Laboratory data

Task: give the experimental result for Ba0.98Sr0.02Sm2Ti4O12 (ceramic, at microwave frequency).
Answer: static permittivity 73